Experimental results

According to lab measurements, KEu(SO4)2 (powder, triclinic) has a unit cell of a = 6.878 Å, b = 5.35 Å, c = 8.943 Å.
In the laboratory, CuI (F-43m, marshite, sphalerite type, 299 K) shows a unit cell of a = 6.051 Å.
In the laboratory, BN (cubic) shows a unit cell of a = 3.612 Å.
According to lab measurements, EuFeO3 (powder, orthorhombic perovskite, Pbnm setting) has a unit cell of a = 5.376 Å, b = 5.611 Å, c = 7.69 Å.
According to lab measurements, Y3CrS6 (orthorhombic) has a unit cell of a = 13.18 Å, b = 16.41 Å, c = 3.74 Å.
According to lab measurements, CaF2 has a unit cell of a = 5.463 Å.
According to lab measurements, Ti (Im-3m, β (bcc), high-temperature phase) has a unit cell of a = 3.315 Å.
In the laboratory, AlPO4(H2O)2 (variscite, orthorhombic, axis setting with b shortest) shows a unit cell of b = 8.561 Å.
According to lab measurements, MoS2 (1T) has a unit cell of c = 5.99 Å.
In the laboratory, Ni3Ti (P63/mmc, DO24) shows a unit cell of a = 5.11 Å, c = 8.32 Å.
In the laboratory, KCa4Si8O20(OH)(H2O)8 (P4/mnc, hydroxyapophyllite) shows a unit cell of a = 8.985 Å, c = 15.875 Å.
In the laboratory, BeO (P42/mnm, β, high-temperature phase, prepared at 2100 C) shows a unit cell of a = 4.75 Å, c = 2.74 Å.
According to lab measurements, Pb3Fe2UO9 (cubic perovskite) has a unit cell of a = 4.071 Å.
In the laboratory, IrO2 (P42/mnm, rutile) shows a unit cell of a = 4.51 Å, c = 3.15 Å.
According to lab measurements, Pb9As13S28 (liveingite, monoclinic) has a unit cell of c = 7.916 Å.
In the laboratory, Mn3Ga (I4/mmm, D022) shows a unit cell of a = 3.901 Å, c = 7.12 Å.
In the laboratory, CrSe (P63/mmc, B8) shows a unit cell of a = 3.67 Å, c = 6.01 Å.
In the laboratory, La2MgMnO6 (Pm-3m) shows a unit cell of a = 3.882 Å.
In the laboratory, KMnF4(H2O) (C2/c setting, 298 K) shows a unit cell of b = 6.212 Å.
According to lab measurements, EuBr3 (PuBr3 type) has a unit cell of c = 9.12 Å.
In the laboratory, KBF4 (F-43m, cubic KClO4 type, high-temperature form, at 300 C) shows a unit cell of a = 7.26 Å.
In the laboratory, Al66Cr28Si6 (P63/mmc, τ(μ), hexagonal) shows a unit cell of a = 32.3 Å, c = 12.4 Å.
In the laboratory, YCo2 (Fd-3m, MgCu2 type) shows a unit cell of a = 7.221 Å.
According to lab measurements, BaCo2Fe16O27 (W-type) has a unit cell of c = 32.84 Å.
In the laboratory, Cu2CoSiS4 (tetragonal) shows a unit cell of a = 5.264 Å.
In the laboratory, KCoF3 (perovskite (E2_1), indexed as cubic perovskite type) shows a unit cell of a = 4.08 Å.
According to lab measurements, CoAl (Pm-3m, CsCl type) has a unit cell of a = 2.855 Å.
According to lab measurements, BiOBr (tetragonal) has a unit cell of a = 3.923 Å, c = 8.105 Å.
According to lab measurements, CdIn2O4 (Fd-3m, spinel) has a unit cell of a = 9.115 Å.
According to lab measurements, Ce2Fe17C3 has a unit cell of a = 8.73 Å, c = 12.58 Å.
According to lab measurements, CaP4O11 (monoclinic P21/c polymorph) has a unit cell of a = 8.856 Å, b = 12.72 Å, c = 12.148 Å.
According to lab measurements, PbTi(S2O7)3 has a unit cell of a = 7.023 Å, b = 12.732 Å, c = 17.956 Å.